- CsCl (for Cl): vacancy migration energy (lab-measured) 8 kcal/mol